Experiments find that Nd5Co19B6 has a saturation moment per atom of 0.72 μB.
Experiments find that Pd2F6 (4.2 K) has a saturation moment per atom of 0.23 μB.
Experiments find that Gd2Co17 (0 K) has a saturation moment per atom of 0.76 μB.
Experiment gives ZrZn2 a saturation moment per atom of 0.053 μB.
Experiments find that Pd0.9985Fe0.0015 has a saturation moment per atom of 0.015 μB.
Experiments find that CuFe2O4 (ceramic, bulk sputtering target, 298 K) has a saturation moment per atom of 0.21 μB.
Experiment gives MnCu2Al (Heusler) a saturation moment per atom of 1 μB.
Experiments find that Mn3O4 (I41/amd, α, hausmannite) has a saturation moment per atom of 0.22 μB.
Experiments find that Co (monolayer, fcc, 1 ML film between Ag layers, 5 K) has a saturation moment per atom of 2.1 μB.
Experiments find that SrRuO3 (Pnma, orthorhombic perovskite) has a saturation moment per atom of 0.28 μB.
Experiments find that EuO has a saturation moment per atom of 3.5 μB.
Experiment gives Ni (Fm-3m, fcc, 0 K) a saturation moment per atom of 0.61 μB.
Experiments find that SmFe4Sb12 (polycrystal, filled skutterudite, at 5.5 T, sample probably Sm-deficient, 5 K) has a saturation moment per atom of 0.041 μB.
Experiment gives YCo2Fe2B a saturation moment per atom of 0.92 μB.
Experiments find that Ni (bulk) has a saturation moment per atom of 0.57 μB.
Experiments find that Co (from saturation polarisation, 298 K) has a saturation moment per atom of 1.7 μB.